formula	zone-centre TO phonon (experimental) [cm⁻¹]
GaN (hexagonal, A1, undoped)	531
InN (P63mc, wurtzite, E1, 300 K)	476
RbI (298 K)	74.3
ZnSe	213
C (Fd-3m, film, diamond, CVD film on Cu/TiC-coated steel and Si, possibly strained)	1333
CdS (wurtzite, A1, along c)	235
ZnTe (F-43m, zincblende, bulk sample)	177
Si (Fd-3m, diamond, 298 K)	520.9
CdS (P63mc, wurtzite, A1)	233.5
PbTe	32
AlN (wurtzite, A1, 532 nm excitation, 298 K)	610.4
Ge (diamond)	301.5
C (Fd-3m, diamond, zone-centre optical mode, under applied electric field)	1336
BN (F-43m, cubic, zero-pressure intercept of linear pressure fit)	1054.7
SiC (F-43m, 3C, bulk value)	796
RbI (experimental input to 80 K lattice-dynamics calculation)	80.2
CdTe (bulk reference, fitted line centre)	142.17
InN (P63mc, wurtzite, A1)	451
BeO (P63mc, wurtzite, A1)	684
ZnO (P63mc, film, wurtzite, A1, five-layer nanocrystalline film)	381.8
GaN (P63mc, film, wurtzite, E1, heteroepitaxial, residual stress)	558.8
ZnS	276
Cd0.8Mn0.2Te (CdTe-like mode, 298 K)	140
ZnO (in the basal plane)	406